Experimental results

Experiment gives GaP (F-43m, zincblende, acceptor, for Si) a defect level above the valence band of 0.203 eV.
Experiment gives Si (for vacancy-Al complex (E center)) a defect level above the valence band of 0.27 eV.